Laboratory data

| formula | breakdown field [MV/cm], measured |
|---|---|
| BaTiO3 (film, polycrystalline film) | 0.8 |
| SiC (F-43m, 3C) | 1.5 |